ErBa2Cu3O7 | lab-measured | superconducting temperature 92 K
YbMo6S8 (upper end (onset) of transition range, zero pressure) | lab-measured | superconducting temperature 9.2 K
K3C60 (fcc, early report on K-doped C60) | lab-measured | superconducting temperature 19 K
EuBa2Cu3O7 (orthorhombic Y123 type, oxygen content 7-x) | lab-measured | superconducting temperature 95 K
V3Sn (Pm-3n, A15) | lab-measured | superconducting temperature 5 K
AuSn4 (D1c, orthorhombic) | lab-measured | superconducting temperature 2.4 K
ThN | lab-measured | superconducting temperature 3.2 K
PdTe1.08 | lab-measured | superconducting temperature 1.9 K
YBa2Cu3O7 (oxygen content 7-delta) | lab-measured | superconducting temperature 84 K
YBa2Cu3O7 (approximate value) | lab-measured | superconducting temperature 95 K
Re10Nb60Hf10Zr10Ti10 (Im-3m, bcc, arc-melted, nominal composition) | lab-measured | superconducting temperature 5.7 K
Ba2Lu0.5Y0.5Cu3O7 (orthorhombic 1-2-3 perovskite, transition midpoint; oxygen content printed as 6+x, O7 nominal) | lab-measured | superconducting temperature 92 K
La2CuO4.12 | lab-measured | superconducting temperature 42 K
MgZn (AuCd type, oP4) | lab-measured | superconducting temperature 0.9 K
RhZr2 (I4/mcm, polycrystal, CuAl2 type) | lab-measured | superconducting temperature 11 K
Nb0.615Ir0.385 | lab-measured | superconducting temperature 2.2 K
Al (average of SRM 767 devices, T76 scale) | lab-measured | superconducting temperature 1.2 K
TaS2 (2H) | lab-measured | superconducting temperature 0.63 K
Ag0.20Zn0.80 | lab-measured | superconducting temperature 0.14 K
V3Si (approximate) | lab-measured | superconducting temperature 17 K
Ti (mean of three selected measurements) | lab-measured | superconducting temperature 0.36 K
Ag0.2In0.2Sn0.2Pb0.2Bi0.2Te (Fm-3m, NaCl type) | lab-measured | superconducting temperature 2.8 K
TlBa2Ca2Cu3O9 (Tl-1223) | lab-measured | superconducting temperature 110 K
HfV2 (Fd-3m, C15 Laves, approximate) | lab-measured | superconducting temperature 9 K
Ti0.3V0.7 (bcc) | lab-measured | superconducting temperature 7.6 K
MgB2 (polycrystal, 11B-enriched, before neutron irradiation) | lab-measured | superconducting temperature 39 K
MoRe3 (A12) | lab-measured | superconducting temperature 9.2 K
MgB2 (film, on r-plane sapphire) | lab-measured | superconducting temperature 39 K
GdBa2Cu4O8 (approximate) | lab-measured | superconducting temperature 74 K
Tl2Ba2CuO6 (Tl2201, nominal parent formula) | lab-measured | superconducting temperature 80 K
YBa2Cu3O7 (film, undoped, annealed 870 C 20 h, oxygenated at 500 C) | lab-measured | superconducting temperature 93 K
YFe4P12 (Im-3, filled skutterudite) | lab-measured | superconducting temperature 7 K